Experimental results

By experiment, one obtains for In2O3 a refractive index of 1.958.

Measurements on As2Se3 (amorphous, film, at 1240 nm, evaporated then light-exposed) yield a refractive index of 2.848.

Measurements on ZnS (at 625 nm, uniaxial crystal, along c) yield a refractive index of 2.358.

By experiment, one obtains for CaBe2(PO4)2 (at 589 nm, hurlbutite, middle principal value) a refractive index of 1.601.

Measurements on Ca4Al2O6(SO4)(H2O)12 (at 589 nm, monosulphate, along c) yield a refractive index of 1.49.

By experiment, one obtains for As2S3 (amorphous, at 600 nm) a refractive index of 2.6365.

By experiment, one obtains for LiGaO2 (at 410 nm, least principal value) a refractive index of 1.7702.

Measurements on LiNbO3 (at 1300 nm, along c) yield a refractive index of 2.15.

By experiment, one obtains for Al2O3 (at 735 nm, sapphire, Ti-doped) a refractive index of 1.76.

By experiment, one obtains for MnSO4(H2O)4 (at 589 nm, least principal value, 298 K) a refractive index of 1.508.

By experiment, one obtains for Ca2SiO4(H2O) (at 589 nm, least principal value) a refractive index of 1.614.

Measurements on MgCO3(H2O)2 (at 589 nm, barringtonite, greatest principal value) yield a refractive index of 1.501.

By experiment, one obtains for Al2SiO5 (at 589 nm, kyanite, middle principal value) a refractive index of 1.724.

By experiment, one obtains for Na2CaMg5Si8O22F2 (at 589 nm, greatest principal value) a refractive index of 1.622.

By experiment, one obtains for Al2O3 (ruby, Cr-doped (ruby), along c) a refractive index of 1.762.

Measurements on CdTe (at 1000 nm, Irtran 6 material, 293 K) yield a refractive index of 2.838.